Measurements on Ni3Al yield an elastic constant C11 of 230 GPa.
By experiment, one obtains for Nb0.079Mo0.921 (Im-3m, bcc, 300 K) an elastic constant C11 of 454 GPa.
By experiment, one obtains for Si an elastic constant C11 of 164.8 GPa.
Measurements on Pb yield an elastic constant C11 of 54 GPa.
Measurements on BaSO4 (barite, 298 K) yield an elastic constant C11 of 95.1 GPa.
Measurements on Bi4Ge3O12 (298 K) yield an elastic constant C11 of 115.8 GPa.
By experiment, one obtains for Nb an elastic constant C11 of 242 GPa.
Measurements on Pd (adiabatic, 300 K) yield an elastic constant C11 of 227.1 GPa.
Measurements on TiN (cubic) yield an elastic constant C11 of 625 GPa.
By experiment, one obtains for Fe2SiO4 (fayalite, 500 K) an elastic constant C11 of 259.9 GPa.
By experiment, one obtains for C (Fd-3m, diamond, 149.3 K) an elastic constant C11 of 1085.5 GPa.
Measurements on Mg1.84Fe0.16SiO4 (olivine, 298 K) yield an elastic constant C11 of 319 GPa.
Measurements on GaN (wurtzite) yield an elastic constant C11 of 390 GPa.
Measurements on NaCl (Fm-3m, NaCl structure, adiabatic, 298 K) yield an elastic constant C11 of 49.36 GPa.
Measurements on Ca(OH)2 (P-3m1, portlandite) yield an elastic constant C11 of 102 GPa.
Measurements on NaI (cubic) yield an elastic constant C11 of 30.1 GPa.